Values from experiment

| formula | density [g/cm³], measured |
|---|---|
| PdBi2O4 (P4/ncc, CuBi2O4 type) | 8.7 |
| GeSe (Pnma, orthorhombic) | 5.5 |
| Er2SiO4Se (orthorhombic, calculated from lattice parameters) | 7.6 |
| Ba3N2 (298 K) | 4.8 |
| BaMn0.33Ta0.67O3 (hexagonal ordered perovskite) | 7.7 |
| TiH2 (tetragonal, 79 K) | 3.8 |
| Al2TiO5 (orthorhombic, 298 K) | 3.7 |
| BaCl2 (α) | 3.9 |
| CaMnSiO4 (glaucochroite) | 3.5 |
| NaCrSi2O6 (C2/c, ureyite) | 3.6 |
| La2CaB10O19 (C2) | 3.7 |
| Ti2InN (P63/mmc, theoretical density from lattice parameters) | 6.5 |